{"formula": "Ga2S3 (β, 20 g load)", "source": "measured", "microindentation hardness [kgf/mm²]": 500}
{"formula": "TiC (film, reactively evaporated, deposited at 520 C, 298 K)", "source": "measured", "microindentation hardness [kgf/mm²]": 2710}
{"formula": "VN0.34 (50 g load)", "source": "measured", "microindentation hardness [kgf/mm²]": 1900}
{"formula": "ZnTe", "source": "measured", "microindentation hardness [kgf/mm²]": 82}
{"formula": "CoSb3 (1.2e+20 carriers per cm³, skutterudite, Ni-doped, n-type, 298 K)", "source": "measured", "microindentation hardness [kgf/mm²]": 382}
{"formula": "ZrC (NaCl type)", "source": "measured", "microindentation hardness [kgf/mm²]": 2600}
{"formula": "ThC2 (1.07% free C, load 200 g)", "source": "measured", "microindentation hardness [kgf/mm²]": 600}
{"formula": "Ti (film, deposited at 200 °C, 298 K)", "source": "measured", "microindentation hardness [kgf/mm²]": 560}